{"formula": "Pu (α, 373 K)", "source": "experimental", "resistivity [μΩ cm]": 140}
{"formula": "Al (293 K)", "source": "experimental", "resistivity [μΩ cm]": 2.94}